When KCl (sylvite, adiabatic, 298 K) is measured, the bulk modulus is 18.1 GPa.
Researchers measured Mo (isothermal, 298 K) and found that its bulk modulus is 253.1 GPa.
Researchers measured Li2SO4 (fcc, calculated from measured elastic constants, 920 K) and found that its bulk modulus is 19.7 GPa.
Researchers measured TiO2 (P42/mnm, rutile, K' fixed at 4) and found that its bulk modulus is 222 GPa.
Researchers measured Ti2GeC (MAX 211) and found that its bulk modulus is 211 GPa.
Researchers measured Ni2SiO4 (Fd-3m, spinel, linear P-V fit) and found that its bulk modulus is 227 GPa.
Researchers measured Ag (Fm-3m, fcc, isothermal) and found that its bulk modulus is 103 GPa.
Researchers measured Au (isothermal, equation-of-state fit, 300 K) and found that its bulk modulus is 167 GPa.
Researchers measured Ni (cubic, derived from single-crystal elastic constants, 300 K) and found that its bulk modulus is 183.6 GPa.
Researchers measured ZnAs2 and found that its bulk modulus is 56 GPa.
When RbI (180 K) is measured, the bulk modulus is 11.7 GPa.
When Cr (bcc) is measured, the bulk modulus is 160 GPa.
Researchers measured AgCl (isothermal, from elastic constants, 300 K) and found that its bulk modulus is 42 GPa.
Researchers measured Cu (approximate value) and found that its bulk modulus is 130 GPa.
When BeO (density 2.84 g/cm3, not fully dense) is measured, the bulk modulus is 185 GPa.
When Ni is measured, the bulk modulus is 170 GPa.
Researchers measured SiO2 (P42/mnm, stishovite, isothermal, K' fixed at 4.0, 298 K) and found that its bulk modulus is 296 GPa.
Researchers measured Al2O3 (300 K) and found that its bulk modulus is 252 GPa.
When Mg0.9698Li0.0302 (hexagonal, derived from measured stiffnesses, Voigt and Reuss averages equal, 298 K) is measured, the bulk modulus is 35.2 GPa.
When Ni (298 K) is measured, the bulk modulus is 177 GPa.
When NaCl (halite) is measured, the bulk modulus is 23.8 GPa.
Researchers measured Se (measurement temperature between 1 and 300 K) and found that its bulk modulus is 9.1 GPa.
Researchers measured Ga2O3 (C2/m, β, Voigt average of measured single-crystal stiffnesses, 298 K) and found that its bulk modulus is 185 GPa.
When Er (P63/mmc, hcp) is measured, the bulk modulus is 44 GPa.
Researchers measured Mg10Si3O14(OH)4 (superhydrous B, Hill average of single-crystal elastic constants) and found that its bulk modulus is 153.83 GPa.
When SiO2 (quartz) is measured, the bulk modulus is 37.4 GPa.
When CrMnFeCoNi (fcc, 300 K) is measured, the bulk modulus is 144 GPa.
When HfC (298 K) is measured, the bulk modulus is 241 GPa.
Researchers measured Cr2O3 (R-3c, eskolaite, isothermal, pressure derivative assumed 4) and found that its bulk modulus is 238 GPa.
Researchers measured TlCdF3 (Pm-3m, perovskite (cubic), adiabatic, 298 K) and found that its bulk modulus is 59.93 GPa.
Researchers measured RbI (240 K) and found that its bulk modulus is 11.4 GPa.
When ThO2 (Fm-3m, fluorite) is measured, the bulk modulus is 193 GPa.